Values from experiment

When PbTe is measured, the Poisson's ratio is 0.26.
When Ge ((001) face, {001} surface, derived from anisotropic elastic constants) is measured, the Poisson's ratio is 0.27.
When SrTiO3 is measured, the Poisson's ratio is 0.23.
When W is measured, the Poisson's ratio is 0.299.
Researchers measured Al (298 K) and found that its Poisson's ratio is 0.355.
Researchers measured Si (film, polycrystalline (polysilicon)) and found that its Poisson's ratio is 0.23.
When KMg3AlSi3O10(OH)2 (phlogopite) is measured, the Poisson's ratio is 0.22.
Researchers measured FeS2 (pyrite) and found that its Poisson's ratio is 0.137.
When B4C (ceramic, hot pressed, 21.7 wt% C) is measured, the Poisson's ratio is 0.17.
When SmS (Fm-3m, NaCl type, transverse strain along [001], along [110]) is measured, the Poisson's ratio is 0.053.
Researchers measured LiBr (Fm-3m, rock salt, from stiffness constants, along [100]) and found that its Poisson's ratio is 0.32.
Researchers measured Co2SiO4 (isotropic, derived from measured elastic moduli, 700 K) and found that its Poisson's ratio is 0.316.
When Al2O3 (ceramic, 99.5% pure, 3.89 g/cm3) is measured, the Poisson's ratio is 0.2.
When Al6Si2O13 (ceramic, mullite, void-free value, corrected for porosity) is measured, the Poisson's ratio is 0.28.
When GeSe4 (amorphous) is measured, the Poisson's ratio is 0.286.
When HfC (Fm-3m, rock salt) is measured, the Poisson's ratio is 0.17.
Researchers measured Al (from cubic elastic compliances, -s12/s11, along [100]) and found that its Poisson's ratio is 0.36.
Researchers measured Be (polycrystal, grade O-30H) and found that its Poisson's ratio is 0.08.
Researchers measured BaO (Fm-3m, rock salt, adiabatic, Hill average of single-crystal constants, 298 K) and found that its Poisson's ratio is 0.297.
Researchers measured Cu (polycrystal, oxygen-free C10100 grade) and found that its Poisson's ratio is 0.343.
Researchers measured ThO2 (ceramic, extrapolated to zero porosity, 298 K) and found that its Poisson's ratio is 0.29.
When SiC (ceramic, sintered, 298 K) is measured, the Poisson's ratio is 0.14.
When SiC (ceramic, engineering ceramic, density 3.10 g/cm3, 293 K) is measured, the Poisson's ratio is 0.19.
Researchers measured Cd (polycrystal) and found that its Poisson's ratio is 0.28.